Experimental results

compound & method & elastic constant C12 [GPa] \\
\hline
Y3Fe5O12 & experiment & 107.7 \\